K6Sb12O18(SbS3)2
Band gap: 2.25 eV

Zn2SiO4
Band gap: 5.4 eV